Measurements on Be2(PO4)(OH)(H2O)4 (moraesite, measured specific gravity) yield a density of 1.805 g/cm³.
By experiment, one obtains for Al2Si4O10(OH)2 (pyrophyllite, specific gravity) a density of 2.8 g/cm³.